Measured properties

According to lab measurements, V2O5 (film, direct allowed fit, crystalline sputtered film, Tauc plot) has an optical gap of 2.74 eV.
According to lab measurements, B (R-3m, α-rhombohedral, E perpendicular to c, in the basal plane) has an optical gap of 1.9 eV.
According to lab measurements, Sm2Ti2O7 (Fd-3m, powder, pyrochlore, direct, UV-visible absorption Tauc plot, 298 K) has an optical gap of 3.8 eV.
In the laboratory, WO3 (powder, monoclinic, UV-Vis Tauc plot) shows an optical gap of 2.5 eV.
According to lab measurements, CdTe (optical transmission edge, 300 K) has an optical gap of 1.5 eV.
In the laboratory, As2S3 (amorphous, film, as-deposited, normal-incidence evaporation, Tauc plot) shows an optical gap of 2.35 eV.
According to lab measurements, ZnO (film, ALD film deposited at 125 C) has an optical gap of 3.26 eV.
According to lab measurements, TiO2 (film, mixed anatase-rutile film, direct-transition plot, pulsed laser deposited at 700 C, UV-vis Tauc plot) has an optical gap of 3.06 eV.
According to lab measurements, CdTe (film, cubic, CdCl2 treated (CCT), 20 ppm I in bath, optical absorption, 298 K) has an optical gap of 1.49 eV.
In the laboratory, ZnO (P63mc, film, wurtzite, sol-gel, solution 2, preheated 250 C, annealed 800 C, optical transmittance) shows an optical gap of 3.27 eV.
According to lab measurements, Cu2O has an optical gap of 2.1 eV.
In the laboratory, In2O3 (film, cubic, direct, spray-pyrolysed, 0.03 mol/l In in solution, Tauc plot) shows an optical gap of 3.19 eV.
According to lab measurements, V2O5 (film, indirect allowed transition, magnetron sputtered, 300 K) has an optical gap of 2.16 eV.
In the laboratory, WO3 (film, hexagonal, hydrothermal microcrystal film on FTO, UV-vis Tauc plot) shows an optical gap of 2.75 eV.
In the laboratory, ZnO (film, 30 nm thick SILAR film, optical transmission spectra) shows an optical gap of 3.42 eV.
In the laboratory, NiO shows an optical gap of 4.3 eV.
According to lab measurements, SiC (P63mc, 6H, approximate, 300 K) has an optical gap of 2.86 eV.
In the laboratory, PbO (orthorhombic) shows an optical gap of 2.75 eV.
According to lab measurements, CdS (film, chemical bath deposited, annealed 400 C in O2 or H2/Ar, optical absorption edge) has an optical gap of 2.28 eV.
According to lab measurements, Cu2O (powder, rhombic dodecahedral particles, p-type, optical absorption) has an optical gap of 1.96 eV.
In the laboratory, HfO2 shows an optical gap of 5.2 eV.
According to lab measurements, Ca2Ti2O6 (film, pyrochlore, indirect allowed fit, optical transmittance) has an optical gap of 3.3 eV.
According to lab measurements, CuScO2 has an optical gap of 3.3 eV.
According to lab measurements, Sm2Ti2O5S2 has an optical gap of 1.9 eV.